composition, source, Néel temperature [K]
Tb (upper limit of helical antiferromagnetic phase), experimental, 230
"BaFe2As2 (spin density wave, coincides with structural transition, approximate)", experimental, 140
YMnO3, experimental, 80
NaV6O15 (β), experimental, 24
Ba2HoRuO6 (double perovskite), experimental, 51
CePt2Ge2, experimental, 2.2
La0.8Y0.2TiO3 (Pnma), experimental, 125
Fe3(PO4)2(H2O)4 (ludlamite), experimental, 15